By experiment, one obtains for Cr (at least 99.9% pure, 800 K) a thermal conductivity of 0.713 W/(cm K).
By experiment, one obtains for C (Fd-3m, diamond, natural diamond, highest reported value, near the maximum, 65 K) a thermal conductivity of 175 W/(cm K).
By experiment, one obtains for Al (film, 24 nm thick film, 300 K) a thermal conductivity of 0.84 W/(cm K).
By experiment, one obtains for HgTe a thermal conductivity of 0.02 W/(cm K).
By experiment, one obtains for CaF2 (at 273 or 293 K) a thermal conductivity of 0.1 W/(cm K).
Measurements on GaN yield a thermal conductivity of 2.3 W/(cm K).
Measurements on Ta (at least 99.9% pure, 14 K) yield a thermal conductivity of 1.36 W/(cm K).
Measurements on LiF (colour-centre laser crystal) yield a thermal conductivity of 0.103 W/(cm K).
Measurements on ZnSO4(H2O)7 (doped with 0.25 wt% FeSO4.7H2O, first cooling run, 2.8 K) yield a thermal conductivity of 0.58 W/(cm K).
By experiment, one obtains for KCl (400 K) a thermal conductivity of 0.0464 W/(cm K).
Measurements on MgAl2O4 (Fd-3m, spinel, natural ruby spinel R-4z, Cr, Fe, V and Zn impurities, 147.51 K) yield a thermal conductivity of 0.572 W/(cm K).
By experiment, one obtains for ThO2 (ceramic, hot pressed, bulk density 9.58 g/cm3, platinum alloy glaze, 342.1 K) a thermal conductivity of 0.126 W/(cm K).
By experiment, one obtains for ThO2 (ceramic, hot pressed, bulk density 9.58 g/cm3, gold-coated ends, 303.7 K) a thermal conductivity of 0.141 W/(cm K).
By experiment, one obtains for Mg (high-purity, 300 K) a thermal conductivity of 1.56 W/(cm K).
Measurements on Cu (polycrystal, 73 K) yield a thermal conductivity of 5.74 W/(cm K).
Measurements on ZrH1.5 (60 at.% H; data scatter, 783.7 K) yield a thermal conductivity of 0.197 W/(cm K).
Measurements on SiC (P63mc, 6H, doping about 1e17 cm-3, 300 K) yield a thermal conductivity of 4.9 W/(cm K).
By experiment, one obtains for LaB6 (ceramic, hot-pressed, 92.2% dense, 1300 K) a thermal conductivity of 0.54 W/(cm K).
By experiment, one obtains for Bi (293 K) a thermal conductivity of 0.0836 W/(cm K).
Measurements on SiC (ceramic, hot-pressed, 298 K) yield a thermal conductivity of 0.81 W/(cm K).
Measurements on C (diamond, approximate) yield a thermal conductivity of 10 W/(cm K).
Measurements on W (purity at least 99.9%, 1000 K) yield a thermal conductivity of 1.21 W/(cm K).
Measurements on YAlO3 (orthorhombic, Nd-doped, 2e20 cm-3) yield a thermal conductivity of 0.11 W/(cm K).
Measurements on Ag (600 K) yield a thermal conductivity of 4.05 W/(cm K).